Experimental results

composition & method & formation enthalpy [kJ/mol] \\
\hline
MoCl4 (298 K) & experiment & -479 \\
MgSiO3 (enstatite (orthorhombic), 298.15 K) & experiment & -1545.6 \\
Cs3W2Cl9 (298 K) & experiment & -2507 \\
CaCO3 (trigonal) & experiment & -1207 \\
InBr3 (C2/m, 298 K) & experiment & -428.9 \\
FeCO3 (R-3c, siderite, 298 K) & experiment & -740.57 \\
TiBr3 (298 K) & experiment & -552.3 \\
ZnI2 (298 K) & experiment & -209.12 \\
ReCl3 (298 K) & experiment & -263.59 \\
MgOMgCl2(H2O)6 (298 K) & experiment & -3113 \\
ZrSi & experiment & -149.5 \\
Sm9.33(SiO4)6O2 (oxyapatite, 298 K) & experiment & -14562 \\
CaH2 (298 K) & experiment & -192.5 \\
Ca2Mg5Si8O22(OH)2 (tremolite, assessed database value, 298 K) & experiment & -12314 \\
CsI & experiment & -342 \\
Ta0.67N0.33 & experiment & -90 \\